Laboratory data

In the laboratory, Si (395 K) shows a Grüneisen parameter of 0.56. According to lab measurements, CaO has a Grüneisen parameter of 1.3.